Measured properties

- PbMg0.2367Nb0.4733Ti0.29O3 ([001] poled, small signal): piezoelectric coefficient d31 (experimental) -699 pC/N
- K0.8Na0.2NbO3 (orthorhombic, poled along [001]C, multidomain, 298 K): piezoelectric coefficient d31 (experimental) -23 pC/N
- Pb(Yb0.5Nb0.5)0.55Ti0.45O3 ([001] poled, domain engineered): piezoelectric coefficient d31 (experimental) -550 pC/N
- BaTiO3 (tetragonal, magnitude): piezoelectric coefficient d31 (experimental) 33 pC/N
- Ba0.777Pb0.090Ca0.133TiO3 (ceramic, tetragonal perovskite, poled): piezoelectric coefficient d31 (experimental) -20 pC/N
- PbMg0.1933Nb0.3867Ti0.42O3 (tetragonal perovskite, single-domain, 298 K): piezoelectric coefficient d31 (experimental) -91 pC/N
- Pb0.5Ba0.5Nb2O6 (ceramic): piezoelectric coefficient d31 (experimental) -37 pC/N
- Pb0.6Ba0.4Nb2O6 (ceramic, tungsten bronze, poled ceramic): piezoelectric coefficient d31 (experimental) -90 pC/N
- BaTiO3 (orthorhombic, engineered-domain crystal poled along [001]c, maximum versus temperature, along [001], 273 K): piezoelectric coefficient d31 (experimental) -280 pC/N
- BaTiO3 (ceramic, poled at 123 C and cooled in field, 298 K): piezoelectric coefficient d31 (experimental) -51 pC/N